Values from experiment

Task: give the experimental result for GdPtSn (P-62m, Fe2P type).
Answer: unit cell a = 7.462 Å, c = 4.034 Å

Q: What unit cell has been measured for ThF2(SO4)(H2O)?
A: a = 6.907 Å, b = 6.926 Å, c = 10.589 Å.

Q: What unit cell has been measured for NdCo3H4.5 (R-3m, powder, PuNi3 type)?
A: a = 5.392 Å, c = 27.3 Å.

Task: give the experimental result for Na (Im-3m, bcc).
Answer: unit cell a = 4.31 Å

Task: give the experimental result for In2Te3 (α, ordered sphalerite type).
Answer: unit cell a = 18.4 Å

Task: give the experimental result for FeSbTe (arsenopyrite type, 298 K).
Answer: unit cell a = 6.56 Å

Task: give the experimental result for Ti0.01Mg0.73Fe0.33Al1.93O4 (Fd-3m, spinel).
Answer: unit cell a = 8.117 Å

Q: What unit cell has been measured for Yb (β, cI2, above 732 °C)?
A: a = 4.44 Å.